Measured properties

compound, source, Young's modulus [GPa]
"TiB2 (P6/mmm, ceramic, >95% dense)", measured, 560
"Ca5(PO4)3OH (hydroxyapatite, mineral)", measured, 114
"Au (Fm-3m, fcc, cast)", measured, 74.463
"C (diamond, approximate)", measured, 1220
Sn (tetragonal), measured, 53.9
Sn (293 K), measured, 49.9
Co74Fe6B20 (amorphous), measured, 179
"Pr (P63/mmc, α-La type (dhcp))", measured, 35.2
"SiC (whisker, along its axis)", measured, 490
"Ti (commercially pure, 473 K)", measured, 95.5
"Cu (Fm-3m, fcc)", measured, 129.8
Fe (along [110]), measured, 210.5
"ZrC (Fm-3m, B1)", measured, 380.5
"Ir (polycrystal, annealed)", measured, 517
"TeO2 (amorphous, 298 K)", measured, 50.7
ZrB2 (hexagonal), measured, 507
"Ni (polycrystal, annealed, commercially pure)", measured, 206.84
"Rh (Fm-3m, fcc, dynamic, 293 K)", measured, 378
"SiC (CVD, at 273 or 293 K)", measured, 460
"Al2O3 (ceramic, ceramic of density 3.70 g/cm3, not fully dense)", measured, 303
"SiC (β, cubic)", measured, 400
"Al (maximum over crystal directions, 298 K)", measured, 76.1
"TiAl (γ, 294 K)", measured, 155
"BaFe12O19 (ceramic, sintered magnet, 296 K)", measured, 180
"Ti3AlC2 (polycrystal, hot pressed, contains 4.2 wt% TiC)", measured, 357.8
"Au (approximate, depends on sample preparation)", measured, 79
"Si3N4 (whisker, tensile along whisker axis)", measured, 379
W2C, measured, 421
"Cu (micron-sized cantilever cut inside a single grain, along [11 5 -1])", measured, 79
"B4C (ceramic, commercial tile, manufacturer's static value)", measured, 450
Ni (293 K), measured, 201.43
"Mg (polycrystal, extruded, microwave sintered powder, 98.5% purity, 0.12% porosity)", measured, 45